Ag2BaSiS4 is known to have a band gap of about 2.2 eV. The band gap of DyMo6S8 is 0 eV, as it is metallic. It takes around 1.9 eV to lift an electron across the band gap of BaMnSnS4. It takes around 3.75 eV to lift an electron across the band gap of BaGa2SiS6. With a band gap of 2.4 eV, CdTm2S4 is a semiconductor. The band gap of cobalt antimony sulfide (CoSbS) is 0.69 eV.